Reported measurements

Gd by measurement -> resistivity 135 μΩ cm